Laboratory data

[experimental] Re (273 K): resistivity = 19.5 μΩ cm
[experimental] Ag: resistivity = 1.5 μΩ cm
[experimental] WSi2 (film, approximate, typical thin film): resistivity = 50 μΩ cm
[experimental] Y (in the basal plane, 298 K): resistivity = 72.5 μΩ cm
[experimental] Ag (conductivity, rounded value): resistivity = 1.67 μΩ cm
[experimental] Ag0.899Pd0.101: resistivity = 5.9 μΩ cm
[experimental] FeSi2 (α, bulk material, depends strongly on preparation): resistivity = 350 μΩ cm
[experimental] Pt0.900W0.100 (polycrystal, 9.5 wt% W, solid solution alloy wire): resistivity = 76 μΩ cm
[experimental] Al (approximate value): resistivity = 2.7 μΩ cm
[experimental] Pd0.122Co0.878 (film, electrodeposited from pyrophosphate bath): resistivity = 61 μΩ cm
[experimental] Cu (150 K): resistivity = 0.693 μΩ cm
[experimental] TaSi2 (film, approximate, codeposited or sputtered from sintered target, annealed): resistivity = 50 μΩ cm
[experimental] Ta4.5Si (hexagonal): resistivity = 174.5 μΩ cm
[experimental] Li (polycrystal, 400 K): resistivity = 13.4 μΩ cm
[experimental] W (conductivity, commercial purity, 298 K): resistivity = 5.49 μΩ cm
[experimental] UN (Fm-3m, NaCl type, 298 K): resistivity = 150 μΩ cm